Measured properties

[experimental] BaB2O4 (β, along c, 298 to 1173 K): linear thermal expansion coefficient = 36 10⁻⁶/K
[experimental] AlN (ceramic, substrate ceramic, 298 to 573 K): linear thermal expansion coefficient = 4.5 10⁻⁶/K
[experimental] Co0.683Fe0.311Mn0.005 (polycrystal, well-annealed, provisional evaluated values, 500 K): linear thermal expansion coefficient = 11.2 10⁻⁶/K
[experimental] SiC (ceramic, rough typical value): linear thermal expansion coefficient = 4 10⁻⁶/K
[experimental] Al4SiO8 (orthorhombic, along c, 573 to 1173 K): linear thermal expansion coefficient = 6.1 10⁻⁶/K
[experimental] Al2O3 (at 273 or 293 K, along c): linear thermal expansion coefficient = 5.6 10⁻⁶/K
[experimental] Y3Al5O12 (Ia-3d, along [100]): linear thermal expansion coefficient = 8.2 10⁻⁶/K
[experimental] WC (along a): linear thermal expansion coefficient = 5.1 10⁻⁶/K